Values from experiment

Task: give the experimental result for KGd(WO4)2 (wolframite type).
Answer: monoclinic angle β 130.8 °

Q: What monoclinic angle β has been measured for Ba(IO3)2(H2O)?
A: 92.1 °.

Task: give the experimental result for Pb(PO3)2.
Answer: monoclinic angle β 91.37 °

Q: What monoclinic angle β has been measured for Sc5Cl8N?
A: 130.13 °.